Reported measurements

composition, source, refractive index
"Zn3(PO4)2(H2O)4 (at 589 nm, triclinic, least principal value)", measured, 1.614
"Ca2Mg5Si8O22F2 (at 589 nm, fluor-tremolite, monoclinic, greatest principal value)", measured, 1.602
"Ca2Al1.89Fe1.11Si3O12(OH) (at 589 nm, epidote, greatest principal value)", measured, 1.7796
"Ca10(PO4)6(CO3)(H2O) (at 589 nm, carbonate-apatite, along c)", measured, 1.619
"SiO2 (at 633 nm, quartz)", measured, 1.55
"KFeSi3O8 (at 589 nm, iron-microcline, middle principal value)", measured, 1.596
GaAs (at 630 nm), measured, 3.86
"Zr(SO4)2(H2O)4 (Fddd, at 589 nm, greatest principal value)", measured, 1.676
CsBH4 (at 589 nm), measured, 1.49
PbO (average over directions), measured, 2.61
"Be3Al2Si6O18 (at 589 nm, beryl, minimum alkali content, in the basal plane)", measured, 1.568
Gd2O2S, measured, 2.2
"CaSiO3 (at 589 nm, wollastonite, middle principal value, 298 K)", measured, 1.629
ZrF4 (monoclinic), measured, 1.59
"H2O (at 589 nm, ice)", measured, 1.305
"K2CrO4 (at 589 nm, orthorhombic, middle principal value)", measured, 1.7254
"CuTeO3(H2O)2 (P212121, at 589 nm, teineite, greatest principal value)", measured, 1.791
"Dy2O3 (film, at 290 nm, deposited at 350 C)", measured, 2
"H4(NH4)2Fe2(PO4)4(H2O)1 (at 589 nm, middle principal value)", measured, 1.68
"Na3AsS4(H2O)8 (at 589 nm, monoclinic, single listed value)", measured, 1.6802
"Na4Fe(CN)6(H2O)10 (at 589 nm, middle principal value)", measured, 1.53
"NaAlSi3O8 (at 589 nm, high albite, greatest principal value)", measured, 1.534
"NaSi3GaO8 (at 589 nm, least principal value)", measured, 1.552
"Ca2Mn3Si3O12(OH) (Cmcm, at 589 nm, orientite, greatest principal value)", measured, 1.794